Reported measurements

formula & method & Vickers hardness [kgf/mm²] \\
\hline
SiC (grinding-wheel abrasive) & experiment & 2600 \\
Ni (film, electrodeposited from fluoborate bath) & experiment & 183 \\
NaBrO3 ((111) face) & experiment & 137 \\
Cu2FeSnS4 (stannite, mean for natural mineral) & experiment & 216 \\
Cr23C6 (298 K) & experiment & 1000 \\
CaCO3 (calcite) & experiment & 125 \\
SiC (ceramic, sintered, HV 0.2, 295 K) & experiment & 2840 \\
Zr0.85Hf0.15O2 (monoclinic, CO2-laser melted and rapidly solidified) & experiment & 1430 \\
Ag (Fm-3m, fcc, high purity, air annealed at 650 C) & experiment & 27 \\
NiS (millerite, parallel to elongation) & experiment & 254 \\
CsH2AsO4 (I-42d, KDP structure, along c) & experiment & 84 \\
NbB2 (hexagonal) & experiment & 2600 \\